Values from experiment

According to lab measurements, Cu (Drude, interband term separate) has a plasma energy of 8.8 eV.
In the laboratory, Pd81Si19 (amorphous, metallic glass, fit below 0.65 eV) shows a plasma energy of 7.3 eV.
According to lab measurements, Au has a plasma energy of 8.5 eV.
In the laboratory, La1.85Sr0.15CuO4 (300 K) shows a plasma energy of 2.6 eV.
According to lab measurements, Au has a plasma energy of 9 eV.